Values from experiment

- ZnTe (F-43m): Young's modulus (lab-measured) 61.1 GPa
- Ti0.62Nb0.17Zr0.21 (Im-3m, polycrystal, β (bcc)): Young's modulus (lab-measured) 52.4 GPa